Measured properties

## BeO (solid-1, 298 K)
Measured results
standard entropy: 14 J/(mol K)

## CuCl2 (298 K)
Measured results
standard entropy: 108 J/(mol K)

## SnF4 (298.15 K)
Measured results
standard entropy: 115 J/(mol K)

## Co (298 K)
Measured results
standard entropy: 30 J/(mol K)

## Ca6Al2(SO4)3(OH)12(H2O)24 (298 K)
Measured results
standard entropy: 1790 J/(mol K)

## Sc (hexagonal, 298.15 K)
Measured results
standard entropy: 35 J/(mol K)

## Sc2O2S (P63/mmc, hexagonal, 298 K)
Measured results
standard entropy: 91 J/(mol K)

## U3Sn5 (298 K)
Measured results
standard entropy: 398 J/(mol K)

## Th (298 K)
Measured results
standard entropy: 53 J/(mol K)

## U3O8 (298 K)
Measured results
standard entropy: 282 J/(mol K)

## AuSb2 (298 K)
Measured results
standard entropy: 119 J/(mol K)

## AgBr (298 K)
Measured results
standard entropy: 108 J/(mol K)